[lab-measured] Bi4Ti2.86Nb0.14O12 (ceramic): ferroelectric Curie temperature = 655 °C
[lab-measured] BaTiO3 (tetragonal, upper limit of tetragonal ferroelectric phase): ferroelectric Curie temperature = 120 °C
[lab-measured] PbTiO3 (perovskite, first-order cubic-tetragonal transition): ferroelectric Curie temperature = 493 °C
[lab-measured] Bi4Ti3O12 (bismuth layered perovskite): ferroelectric Curie temperature = 675 °C
[lab-measured] BaTiO3 (ceramic, tetragonal, approximate, tetragonal to cubic): ferroelectric Curie temperature = 120 °C
[lab-measured] ((K0.5Na0.5)0.95Li0.05Nb0.93Sb0.07O3)0.99(CaZrO3)0.01 (ceramic, 001-textured, F001 87%): ferroelectric Curie temperature = 280 °C
[lab-measured] LiNbO3 (approximate): ferroelectric Curie temperature = 1125 °C
[lab-measured] (Bi0.5Na0.5TiO3)0.995(BaCu0.5W0.5O3)0.005: ferroelectric Curie temperature = 308 °C
[lab-measured] Sr2Bi4Ti5O18 (ceramic, five-layer Aurivillius, sol-gel, sintered at 1050 C, 94% dense): ferroelectric Curie temperature = 259 °C
[lab-measured] Ba(Zr0.02Ti0.98)O3: ferroelectric Curie temperature = 111 °C
[lab-measured] KTa0.63Nb0.37O3 (perovskite, approximate): ferroelectric Curie temperature = 10 °C
[lab-measured] KSr2Nb5O15 (ceramic, tungsten bronze, textured 91%, RTGG): ferroelectric Curie temperature = 170 °C
[lab-measured] K0.475Na0.475Li0.05Nb0.95Sb0.05O3 (ceramic): ferroelectric Curie temperature = 392 °C
[lab-measured] BaTiO3 (ceramic, tetragonal, sol-gel nanocrystalline ceramic): ferroelectric Curie temperature = 125 °C
[lab-measured] Mn3B7O13Cl (boracite): ferroelectric Curie temperature = 407 °C
[lab-measured] PbTiO3 (ceramic): ferroelectric Curie temperature = 460 °C
[lab-measured] BaTiO3 (film, compressively strained 100 nm film on LaNiO3/Si, broad peak, approximate): ferroelectric Curie temperature = 100 °C
[lab-measured] K0.42Na0.52Li0.04Ag0.02Nb0.91Ta0.05Sb0.04O3 (ceramic): ferroelectric Curie temperature = 353 °C
[lab-measured] LiTaO3 (approximate, melt-grown): ferroelectric Curie temperature = 660 °C
[lab-measured] CaBi2Nb2O9 (ceramic, Aurivillius, textured 70%, spark plasma sintered): ferroelectric Curie temperature = 943 °C
[lab-measured] Pb0.94La0.06(Zr0.65Ti0.35)0.985O3 (ceramic): ferroelectric Curie temperature = 240 °C
[lab-measured] Ba0.9Bi0.05Na0.05TiO3 (ceramic): ferroelectric Curie temperature = 114 °C
[lab-measured] K2.89Li1.55Nb5.11O15 (tungsten bronze): ferroelectric Curie temperature = 405 °C
[lab-measured] Pb0.93La0.07(Zr0.65Ti0.35)0.9825O3 (film, polycrystalline sputtered film, nominal target composition 7/65/35): ferroelectric Curie temperature = 170 °C
[lab-measured] K0.44Na0.52Li0.04Nb0.84Ta0.1Sb0.06O3 (ceramic, textured): ferroelectric Curie temperature = 253 °C
[lab-measured] Gd2(MoO4)3 (β): ferroelectric Curie temperature = 163 °C
[lab-measured] BaTiO3 (film, screen-printed thick film, approximate, tetragonal to cubic): ferroelectric Curie temperature = 120 °C
[lab-measured] Pb0.92Ba0.08Nb2O6 (ceramic, approximate, co-doped with Fe, W, La and Nb): ferroelectric Curie temperature = 500 °C
[lab-measured] Ba5BiTi3Nb7O30 (tungsten-bronze type, ferroelectricity marked uncertain): ferroelectric Curie temperature = 15 °C
[lab-measured] BiFeO3: ferroelectric Curie temperature = 850 °C
[lab-measured] BaTiO3 (ceramic, tetragonal): ferroelectric Curie temperature = 120 °C
[lab-measured] LiH3(SeO3)2 (extrapolated to 1 bar from high pressure; melts before reaching it): ferroelectric Curie temperature = 147 °C